Bandgap
- Cs2AgF4: 2.2 eV
- AgGaSe2: 1.8 eV